- KSr2I5 (4% Eu-doped): melting point (experimental) 470 °C